Values from experiment

TiC | experimental | mean surface energy 1.05 J/m²
Ca3Si2O7(H2O)2 (powder, total surface enthalpy) | experimental | mean surface energy 0.386 J/m²